Values from experiment

formula	elastic constant C12 (measured) [GPa]
ZnS (hexagonal (6mm))	69.2
Pb (cubic, adiabatic, 298 K)	42
NaBr (298 K)	11.5
LiI (Fm-3m, NaCl type, adiabatic, 298 K)	14
Li (298 K)	11.3
CoO (298 K)	146.99
Ge (Fd-3m, A4, adiabatic, 298 K)	48.3
W (cubic, 293 K)	198